Laboratory data

compound	isomer shift (lab-measured) [mm/s]
SnCl4 (relative to SnO2, for Sn)	0.78
Gd2FeNbO7 (powder, distorted pyrochlore, relative to alpha-Fe; magnetic sextet, one of three Fe sites, for Fe, 298 K)	0.3
Dy(Fe0.7Co0.3)2 (Fd-3m, C15 Laves, relative to Fe metal at 300 K, average, for Fe, 4.2 K)	0.061
NaSb(OH)6 (centre shift relative to SnO2 or CaSnO3 source, source and absorber both at 80 K, for Sb, 80 K)	0.5
H3Fe(CN)6 (against sodium nitroprusside, for Fe)	0.2
SrFe0.8Mn0.2O2.82 (Pm-3m, powder, cubic perovskite, relative to alpha-Fe; Fe3+ doublet; typical value for the Mn-substituted series, for Fe, 298 K)	0.29
CaZrTi1.2Nb0.4Fe0.4O7 (polycrystal, zirconolite, relative to metallic iron at 298 K, five-coordinate Fe3+ site, for Fe, 298 K)	0.26
Fe3(PO4)2(H2O)8 (vivianite, vs room-temperature alpha-Fe; Fe3+ at M2; natural, partly oxidised, for Fe, 298 K)	0.3